Laboratory data

When Mg3Cd (P63/mmc, DO19) is measured, the formation enthalpy is -22.6 kJ/mol.
When PbCl2 (Pnma, C23, 298 K) is measured, the formation enthalpy is -359.1 kJ/mol.
When BI3 is measured, the formation enthalpy is -37 kJ/mol.
Researchers measured As2O3 (arsenolite, 298 K) and found that its formation enthalpy is -657 kJ/mol.